Values from experiment

compound, source, diffusion prefactor D0 [cm²/s]
"V (for Fe, 1473 to 1823 K)", measured, 2.48
"Fe (δ, for Fe, 1683 to 1765 K)", measured, 92
"Pt (for Pt, 1233 to 1433 K)", measured, 0.57
"Na (polycrystal, for In, 293 to 363 K)", measured, 1.79
"PbSe (1e+18 carriers per cm³, for Sb)", measured, 0.34
"LaNi5H6 (β, for H, 248 to 318 K)", measured, 8.8e-05
"Re (for C, 1773 to 2273 K)", measured, 0.1
"Ni0.506Co0.494 (for Co, 1383 to 1592 K)", measured, 0.18
"Ta (bcc, dilute solution, for N)", measured, 0.006
"CoO (paired with activation energy 151 kJ/mol, for O)", measured, 5.9e-06
"CdTe (p-type, below 923 K, for O)", measured, 5.6e-09
"Co0.9478Mn0.0522 (polycrystal, from 1141 K up to Tc, for Mn)", measured, 1.38